Q: What unit cell has been measured for GaTe (monoclinic, cell setting with beta near 104 deg)?
A: a = 17.37 Å, b = 4.074 Å, c = 10.44 Å.

Task: give the experimental result for NaNdP4O12 (monoclinic).
Answer: unit cell a = 9.907 Å, b = 13.1 Å, c = 7.201 Å

Task: give the experimental result for Cs2Mo6S6 (P63/m, Tl2Mo6Se6 type).
Answer: unit cell a = 9.26 Å, c = 4.425 Å

Q: What unit cell has been measured for MgSe (Fm-3m, rock salt)?
A: a = 5.462 Å.

Q: What unit cell has been measured for Cu0.53Zn0.47 (Pm-3m, β', B2, 293 K)?
A: a = 2.954 Å.

Q: What unit cell has been measured for K(V2O)(VO)(P2O7)2?
A: a = 5.201 Å, b = 12.661 Å, c = 9.476 Å.

Q: What unit cell has been measured for Cu2FeSn3S8 (rhodostannite)?
A: a = 7.27 Å.

Task: give the experimental result for Os2Si3 (orthorhombic).
Answer: unit cell a = 11.157 Å, b = 8.964 Å, c = 5.58 Å